Measured properties

By experiment, one obtains for S (cycloheptasulfur (S7), X-ray density from cell, 193 K) a density of 2.144 g/cm³.

By experiment, one obtains for Pu2Co (P321, Fe2P type) a density of 14 g/cm³.

By experiment, one obtains for CaFeSi2O6 (hedenbergite) a density of 3.632 g/cm³.

Measurements on TaF5 (monoclinic) yield a density of 5.1 g/cm³.

By experiment, one obtains for FeSO4(H2O) (szomolnokite) a density of 3 g/cm³.

By experiment, one obtains for SiO2 (α-quartz) a density of 2.64 g/cm³.

Measurements on Li4MnSn2Se7 (monoclinic, 100 K) yield a density of 4.132 g/cm³.

Measurements on MnS (α, 298 K) yield a density of 4.01 g/cm³.

By experiment, one obtains for Sn (diamond, 293 K) a density of 5.8 g/cm³.

By experiment, one obtains for BN (P63/mmc, hexagonal) a density of 2.29 g/cm³.

Measurements on Cr2AlC (theoretical (X-ray) density) yield a density of 5.24 g/cm³.

Measurements on MoO3 (molybdite, 299 K) yield a density of 4.71 g/cm³.

Measurements on Al2(OH)3PO4 (augelite) yield a density of 2.77 g/cm³.

By experiment, one obtains for AlCl3 a density of 2.46 g/cm³.

Measurements on Cr (initial density of shock-test sample) yield a density of 7.117 g/cm³.

By experiment, one obtains for K2ZrO3 (Pnma, X-ray density) a density of 3.3 g/cm³.